By experiment, one obtains for ZnS (lightly doped, 300 K) an electron mobility of 120 cm²/(V s).